Rb (Im-3m, bcc, extrapolated to 4 K from 78-170 K data, 4 K) by measurement -> elastic constant C44 2.21 GPa
SrO (300 K) by measurement -> elastic constant C44 59 GPa
SrO (Fm-3m, rock salt) by measurement -> elastic constant C44 59 GPa
LiNbO3 (constant electric field) by measurement -> elastic constant C44 59.5 GPa